GeBi4Te7
Band gap: 0.21 eV

GeSbBiTe4
Band gap: 0.2 eV

GeO2 (rutile)
Band gap: 4.68 eV

SrGe2O3S2
Band gap: 3.73 eV